Experimental results

## VC (typical value)
Experimental results
Knoop hardness: 2660 kgf/mm²

## Dy2O3 (cubic)
Experimental results
Knoop hardness: 700 kgf/mm²

## Al2O3 (ceramic, 0.05 kgf load, >99% Al2O3)
Experimental results
Knoop hardness: 2030 kgf/mm²

## Nb (Im-3m, (110) face, bcc, along [1-10])
Experimental results
Knoop hardness: 59 kgf/mm²